## Ni (99.9% pure, 373 K)
Experimental results
thermal conductivity: 83 W/(m K)